{"formula": "Ba0.9La0.115TiO3.0725 (powder, perovskite, La-doped, cation-deficient)", "source": "experimental", "density [g/cm³]": 5.99}